Nickel monoboride is a metal (E_g = 0 eV).

Take the bandgap of dimagnesium nickel tetrahydride to be 1.68 eV.